Values from experiment

When ZnFe2O4 (Fd-3m, powder, spinel, isothermal, third-order Birch-Murnaghan fit, 298 K) is measured, the pressure derivative of the bulk modulus is 4.6. When Mg2SiO4 (polycrystal, β, adiabatic, linear fit to 12.5 GPa, 298 K) is measured, the pressure derivative of the bulk modulus is 4.24.